Experimental results

- FeO (at 450 MHz): static permittivity (experimental) 16
- Al2O3 (100 Hz to 8 GHz, along c, 298 K): static permittivity (experimental) 11.54
- La3Mg2NbO9 (ceramic, at microwave frequency): static permittivity (experimental) 26.8
- InAs (sphalerite): static permittivity (experimental) 14.6
- SiO2 (amorphous, fused quartz, microwave substrate, 99.9% pure): static permittivity (experimental) 3.75
- Al2O3 (film, solution-processed, annealed at 180 C, approximate): static permittivity (experimental) 7.5
- La3Ga5.5Nb0.5O14 (langasite type, in the basal plane): static permittivity (experimental) 20.09
- PbZrO3 (antiferroelectric): static permittivity (experimental) 110
- Sr2ScSbO6 (tetragonal, at 1 MHz): static permittivity (experimental) 12.5
- LiGaO2 (eps22, unclamped, along Y): static permittivity (experimental) 6.18
- BeO (ceramic, at 1 MHz, 99.25% BeO, about 95% dense, 293 K): static permittivity (experimental) 6.45
- Al2O3 (ceramic, 99.5% alumina): static permittivity (experimental) 9.7
- LuAlO3 (film, orthorhombic): static permittivity (experimental) 12
- Ba0.917Ca0.083TiO3 (ceramic, tetragonal perovskite, poled, clamped (constant strain), perpendicular to poling axis): static permittivity (experimental) 1000
- Al2O3 (ceramic, 99.5% Al2O3, at MHz frequency): static permittivity (experimental) 9.8
- Cu2O (cuprite, at 1 MHz): static permittivity (experimental) 7.6
- BaZnF4 (MHz region, along a): static permittivity (experimental) 11
- NaNO2 (mm2, clamped, X2 as polar axis, along X1): static permittivity (experimental) 5
- La2O3 (film, at 100 kHz, annealed at 400 C in vacuum, SiO2-capped against moisture): static permittivity (experimental) 24
- LiTaO3 (near-stoichiometric Li/Ta=0.992, at 1 kHz, along c): static permittivity (experimental) 50
- AlN (film, constant strain, sputtered, along c): static permittivity (experimental) 10.5
- KH2PO4 (at 100 kHz, along c, 298 K): static permittivity (experimental) 20.3
- NaBr (at 1.6 kHz, 298 K): static permittivity (experimental) 6.44
- Pb2Nb2O7 (ceramic, distorted fluorite, rhombohedral, 298 K): static permittivity (experimental) 110